Researchers measured Zn0.08Ga0.92As0.92Se0.08 (congruent, azeotropic composition of ZnSe-GaAs) and found that its melting point is 1230 °C.
When BaAl2Si2O8 (hexacelsian, approximate) is measured, the melting point is 1760 °C.
When Nb (cubic) is measured, the melting point is 2468 °C.
Researchers measured P (yellow (P4)) and found that its melting point is 44.1 °C.
Researchers measured Th3Ge2 (congruent, approximate) and found that its melting point is 1800 °C.
When Mn2O7 is measured, the melting point is 5 °C.
Researchers measured SCl2 and found that its melting point is -123 °C.
Researchers measured Mn3Si (high-temperature phase) and found that its melting point is 1070 °C.
Researchers measured KNO2 and found that its melting point is 441 °C.
When CaMnSiO4 (glaucochroite) is measured, the melting point is 1355 °C.
When Th (β, bcc) is measured, the melting point is 1750 °C.
Researchers measured CaFeSiO4 (olivine) and found that its melting point is 1208 °C.